{"formula": "CdTe", "source": "experimental", "formation enthalpy [kJ/mol]": -92.47}
{"formula": "Ag2S (alpha orthorhombic)", "source": "experimental", "formation enthalpy [kJ/mol]": -32.59}
{"formula": "SnTe (298.15 K)", "source": "experimental", "formation enthalpy [kJ/mol]": -61.9}
{"formula": "FeCr2O4 (298 K)", "source": "experimental", "formation enthalpy [kJ/mol]": -1446}
{"formula": "FeO (wustite, 298 K)", "source": "experimental", "formation enthalpy [kJ/mol]": -265.95}
{"formula": "CaAl2SiO6 (clinopyroxene, 298 K)", "source": "experimental", "formation enthalpy [kJ/mol]": -3307}
{"formula": "Sr(NO3)2(H2O)4 (monoclinic)", "source": "experimental", "formation enthalpy [kJ/mol]": -2150}
{"formula": "NbNi", "source": "experimental", "formation enthalpy [kJ/mol]": -45.2}
{"formula": "K2SeO3 (298 K)", "source": "experimental", "formation enthalpy [kJ/mol]": -979.5}
{"formula": "NH4ScF4 (298 K)", "source": "experimental", "formation enthalpy [kJ/mol]": -2163}
{"formula": "Ga2Se3 (298 K)", "source": "experimental", "formation enthalpy [kJ/mol]": -439}
{"formula": "TiO (Fm-3m, cubic NaCl type, 298 K)", "source": "experimental", "formation enthalpy [kJ/mol]": -520}